Experimental results

Ta by measurement -> melting point 2980 °C
Fe (high-purity iron) by measurement -> melting point 1536 °C
ThOSe (P4/nmm, PbFCl type) by measurement -> melting point 2200 °C
SeF4 by measurement -> melting point -10 °C
Li2CO3 (C2/c, monoclinic) by measurement -> melting point 720 °C
Li2W2O7 by measurement -> melting point 720 °C
W by measurement -> melting point 3422 °C
Cu2ZnGeTe4 (α, tetragonal, incongruent) by measurement -> melting point 550 °C
CdCr2Se4 (Fd-3m, spinel, incongruent) by measurement -> melting point 885 °C
ThC2 by measurement -> melting point 2700 °C
ZrB2 by measurement -> melting point 3190 °C
Ca2Si4Al3GaO16 (approximate) by measurement -> melting point 1495 °C
Ag (99.9% Ag) by measurement -> melting point 960 °C
NaF (Fm-3m, rock-salt) by measurement -> melting point 995 °C
SnF2 (monoclinic) by measurement -> melting point 215 °C
CrO3 (melts with some decomposition) by measurement -> melting point 197 °C
K2S3 (melts with decomposition) by measurement -> melting point 292 °C
PtSn by measurement -> melting point 1281 °C
Cu (in reducing atmosphere) by measurement -> melting point 1087 °C
K3AlF6 by measurement -> melting point 1020 °C
ClO3F (solid) by measurement -> melting point -146.49 °C
HfC by measurement -> melting point 3850 °C
BaCl2 by measurement -> melting point 963 °C
LiHSO4 by measurement -> melting point 170 °C